Measurements on SiC (whisker) yield a density of 3210 kg/m³.
Measurements on Dy (α, 298.15 K) yield a density of 8550 kg/m³.
Measurements on MoN yield a density of 9180 kg/m³.
By experiment, one obtains for Au (800 K) a density of 18900 kg/m³.
By experiment, one obtains for U (at STP) a density of 18800 kg/m³.
By experiment, one obtains for Ga2O3 (monoclinic) a density of 5880 kg/m³.
Measurements on LaFe11.05Co0.94Si1.01 yield a density of 7290 kg/m³.
Measurements on Dy2O3 (Ia-3, cubic) yield a density of 8120 kg/m³.